Laboratory data

Experiment gives AgAsS2 (C2/c, at 400 nm, smithite, R2, higher polarised reflectance) a reflectance of 44 %.
Experiment gives Cu (film, at 600 nm, freshly evaporated mirror coating, normal incidence) a reflectance of 93.3 %.